Experimental results

Tl2AgBi(NO2)6 (J2_1 or related cubic structure) by measurement -> unit cell a = 11.08 Å
Ce (β, hP4, phase stable below 263 K) by measurement -> unit cell a = 3.673 Å, c = 11.802 Å
SrZnMnFe16O27 (P63/mmc, powder, W-type hexaferrite) by measurement -> unit cell a = 5.9 Å, c = 32.8 Å
Si3N4 (spinel-type high-pressure modification) by measurement -> unit cell a = 7.738 Å